Values from experiment

Experiments find that NaBa2Nb5O15 (tungsten bronze, approximate) has a ferroelectric Curie temperature of 560 °C.

Experiments find that Pb(Sc0.5Nb0.5)O3 (from permittivity maximum) has a ferroelectric Curie temperature of 90 °C.